{"formula": "Ag0.5Au0.5 (tracer self-diffusion in homogeneous alloy, for Au, 1273 K)", "source": "measured", "diffusion coefficient [cm²/s]": 3.2e-09}